Al2O3 (R-3c, corundum, average over directions, visible) by measurement -> refractive index 1.76
SiC (average over directions) by measurement -> refractive index 2.68
TiO2 (amorphous, film, at 550 nm) by measurement -> refractive index 2.51
Sr0.75Ba0.25Nb2O6 (along c) by measurement -> refractive index 2.299
K2Mg(SO4)2(H2O)6 (at 589 nm, least principal value, 298 K) by measurement -> refractive index 1.4607
MgNa2(SO4)2(H2O)4 (astrakanite, least principal value) by measurement -> refractive index 1.486
Cs2SO4 (at 434 nm, least principal value) by measurement -> refractive index 1.5705
V (at 488 nm) by measurement -> refractive index 3.45
SiC (R3m, at 671 nm, 15R, in the basal plane) by measurement -> refractive index 2.6293
ZnSe (at 5000 nm) by measurement -> refractive index 2.4
MnBePO4(OH) (at 589 nm, vayrynenite, least principal value) by measurement -> refractive index 1.64
CaHPO4(H2O)2 (Cc, at 589 nm, brushite, greatest principal value) by measurement -> refractive index 1.549